Values from experiment

- Fe3B7O13I (boracite, cubic -43m to orthorhombic mm2 transition): ferroelectric Curie temperature (experimental) 349 K